Laboratory data

composition & method & refractive index \\
\hline
Ca6(Al12Si18O60)(H2O)36 (at 589 nm, cowlesite, natural, Kuniga, Japan, least principal value) & experiment & 1.5 \\
Na3Ca2(SO4)3OH (at 589 nm, along c) & experiment & 1.6 \\
Ca3SiO5 (at 589 nm, hatrurite, biaxial crystals, middle principal value) & experiment & 1.7 \\
Na3Mn(PO4)(CO3) (P21/m, at 589 nm, sidorenkite, least principal value) & experiment & 1.5 \\
CaF2 (at 1500 nm, Irtran 3 material) & experiment & 1.4 \\
RbUF5 (least principal value) & experiment & 1.5 \\
Tm3Al5O12 (Ia-3d, at 589 nm, garnet) & experiment & 1.9 \\
NaAlSi3O8 (at 589 nm, analbite (high-temperature albite), crystals grown at refractory/glass reaction zone, least principal value) & experiment & 1.5 \\
SiC (P63mc, at 467 nm, 6H, along c) & experiment & 2.8 \\
GaSb & experiment & 3.8 \\
PbF2 (Fm-3m, at 600 nm, fluorite) & experiment & 1.8 \\
Ga2O3 (C2/m, at 632.8 nm, β, Ti-doped) & experiment & 1.9 \\